According to lab measurements, CaCO3 (at 22000 nm, aragonite, along c) has a reflectance of 1.9 %. According to lab measurements, Nb (at 1500 nm, polished, rms roughness 0.19 um, 298 K) has a reflectance of 84 %. In the laboratory, Cu10Bi12S23 (C2/m, at 580 nm, cuprobismutite, R2, higher of bireflectance pair, natural mineral) shows a reflectance of 42 %. In the laboratory, Zn (at 1000 nm) shows a reflectance of 80 %. In the laboratory, FeCO3 (at 14000 nm, siderite) shows a reflectance of 9 %. In the laboratory, Cu5Te3 (at 580 nm, weissite, R2, higher of the bireflectance pair) shows a reflectance of 33 %. According to lab measurements, FeTiO3 (at 589 nm, ilmenite, natural mineral, in the basal plane) has a reflectance of 20 %. In the laboratory, TiN0.2C0.8 (at 600 nm) shows a reflectance of 42 %. In the laboratory, Mo (at 1500 nm, polished, converted from hemispherical illumination, 5° viewing, 294 K) shows a reflectance of 77 %. In the laboratory, AgBi3S5 (C2/m, at 580 nm, pavonite, R1, lower of two polarised values) shows a reflectance of 43 %. According to lab measurements, FeS2 (Pa-3, at 589.3 nm, pyrite, specimen b) has a reflectance of 54 %. In the laboratory, Ag0.873Al0.127 (film, at 490 nm, α, 298 K) shows a reflectance of 92 %.